Reported measurements

formula, source, diffusion prefactor D0 [cm²/s]
"Fe3O4 (magnetite, for O)", experimental, 2.7e-05
"Al (for H, 285 to 328 K)", experimental, 0.92
"Sn (for Sn, along c, 433 to 501 K)", experimental, 7.7
"Ni0.99Sn0.01 (polycrystal, chemical interdiffusion, for Sn, 1223 to 1473 K)", experimental, 2.5
"Zr (polycrystal, β, for Zr, 1173 to 1473 K)", experimental, 0.0001
Ge (for As), experimental, 3
"KF (for K, 870 to 1100 K)", experimental, 2
"Ti (polycrystal, β, for Nb, 1273 to 1523 K)", experimental, 0.005